Values from experiment

RuBr3 (298 K) | experimental | formation enthalpy -33 kcal/mol
K2PdCl6 | experimental | formation enthalpy -277 kcal/mol